Experimental results

| formula | unit cell, experimental |
|---|---|
| AlF3(H2O)3 (P4/n, rosenbergite) | a = 7.715 Å, c = 3.648 Å |
| Nd3Co13B2 (P6/mmm, 503 K) | a = 5.116 Å, c = 10.905 Å |
| N2H6SO4 | a = 8.251 Å, b = 9.159 Å, c = 5.532 Å |
| SiO2 (high-tridymite, high-temperature form) | a = 5.04 Å, c = 8.24 Å |
| C6.4MnCl2.06 (stage 1 graphite intercalation compound, c-axis identity period (layer repeat)) | c = 9.51 Å |
| Cr3C2 (D5_10 type) | a = 2.82 Å, b = 5.53 Å, c = 11.47 Å |
| BaWO4 (I41/a, tetragonal) | a = 5.613 Å, c = 12.72 Å |
| SrCO3 (strontianite) | a = 5.106 Å, b = 8.421 Å, c = 6.032 Å |
| GeBr2 | a = 11.68 Å, b = 9.12 Å, c = 7.02 Å |
| NOIrF6 (powder, cubic) | a = 10.114 Å |
| CeGaO3 (perovskite type, cubic or orthorhombic; only a given) | a = 3.879 Å |
| GeAs2 (orthorhombic GeAs2 type) | c = 3.728 Å |
| HgTl2SnTe4 (tetragonal) | a = 8.397 Å, c = 7.157 Å |
| LiTl (Pm-3m, B2) | a = 3.438 Å |
| Nb6Sn5 (β-Ti6Sn5 type, orthorhombic) | b = 9.21 Å |
| MgRuP (polycrystal, Co2Si type) | a = 6.444 Å, b = 3.835 Å, c = 6.97 Å |
| KSr2Nb5O15 (tetragonal tungsten bronze) | a = 12.47 Å, c = 3.942 Å |
| Zn (P63/mmc, hcp) | a = 2.65 Å, c = 4.93 Å |
| USb2 (P4/nmm, Cu2Sb type) | a = 4.272 Å, c = 8.741 Å |
| Bi12SiO20 (cubic (BSO)) | a = 10.104 Å |
| TlPbAs2SbS6 (jentschite) | a = 8.1 Å, b = 23.92 Å, c = 5.89 Å |
| Ca(UO2)(SeO3)2 | a = 5.55 Å, b = 6.641 Å, c = 11.013 Å |
| LiMgN (cubic fluorite-like) | a = 4.97 Å |
| AlPO4(H2O)2 (variscite, orthorhombic, axis setting with b shortest) | a = 9.822 Å |
| CeRhGe3 | a = 4.398 Å, c = 10.032 Å |
| CoSb3 (Im-3, powder, skutterudite, pristine, never compressed) | a = 9.03 Å |
| LiMgGaF6 (P42/mnm, trirutile) | c = 8.96 Å |
| PdHg (body-centred tetragonal) | a = 3.026 Å, c = 3.702 Å |
| Ca16Si24O60(OH)8(H2O)14 (gyrolite) | a = 9.74 Å, b = 9.74 Å, c = 22.4 Å |
| Zn0.68Mn0.32S (P63mc, wurtzite, precipitated from solution, Zn-rich limit composition) | a = 3.873 Å, c = 6.314 Å |
| Mg0.615Al0.385 (I-43m, A12 (γ)) | a = 10.57 Å |
| Cu0.617Zn0.383 (Fm-3m, fcc (A1), solubility limit of solid solution) | a = 3.692 Å |